As measured, Al(IO3)2NO3(H2O)6 (P321, for I-O) is found to have a bond length of 1.806 Å.
As measured, KThP3O10 (bridging O, one of four distinct bonds, for P-O) is found to have a bond length of 1.57 Å.
Na2Co5Mo4Cl4O16 (C2/m, shortest of several, Co(2) site, for Co-O) was studied experimentally, and its bond length equals 2.01 Å.
As measured, CsV3O8 (mean, 12-coordinated Cs, for Cs-O) is found to have a bond length of 3.3 Å.
MnBr2(H2O)4 (P21/c, cis, monoclinic, longer of two Mn-Br distances, for Mn-Br) was studied experimentally, and its bond length equals 2.913 Å.
As measured, Na2Al2Si3O10(H2O)2 (natrolite, water molecule, second H, for O-H) is found to have a bond length of 0.94 Å.
As measured, SiO2 (crystalline, for Si-O) is found to have a bond length of 1.61 Å.
LiAlSiO4 (β-eucryptite, mean, tetrahedral Si1 site, for Si-O) was studied experimentally, and its bond length equals 1.64 Å.
As measured, K2ReBr6 (Fm-3m, J1_1 type, for Re-Br) is found to have a bond length of 2.483 Å.
PtO2 (P42/mnm, rutile, metal-metal distance along c axis, undistorted rutile, for Pt-Pt, along c) was studied experimentally, and its bond length equals 3.14 Å.
CaWO4 (I41/a, scheelite, shorter of two Ca-O distances, for Ca-O) was studied experimentally, and its bond length equals 2.436 Å.
As measured, ScBO3 (R-3c, calcite type, average, for B-O) is found to have a bond length of 1.35 Å.
As measured, FeS2 (FeS2 type, for Fe-S) is found to have a bond length of 2.262 Å.
NaB3O5 (β, 8-coordinate Na site, for Na-O) was studied experimentally, and its bond length equals 2.63 Å.
Fe4N (γ' antiperovskite, from lattice constant, for Fe-N) was studied experimentally, and its bond length equals 1.9 Å.
As measured, B (approximate, within B12 icosahedron, for B-B) is found to have a bond length of 1.76 Å.